SrTiO3 (Pm-3m, cubic perovskite) | experimental | band gap 3.2 eV
PbO (orthorhombic, indirect) | experimental | band gap 2.7 eV
CrOCl (Pmmn) | experimental | band gap 2.8 eV
OsSi (cubic) | experimental | band gap 0.3 eV
PbFe12O19 (n-type electrode) | experimental | band gap 2.3 eV
AlAs (indirect, 300 K) | experimental | band gap 2.2 eV
CuGaSe2 | experimental | band gap 1.7 eV
InAs (F-43m, ZnS type) | experimental | band gap 0.3 eV
Mg0.05Zn0.95O (P63mc, film, wurtzite) | experimental | band gap 3.4 eV
ZnS (hexagonal, direct) | experimental | band gap 3.6 eV
GaSb (magnetoabsorption, 1.5 K) | experimental | band gap 0.8 eV
Bi2Mo3O12 | experimental | band gap 2.9 eV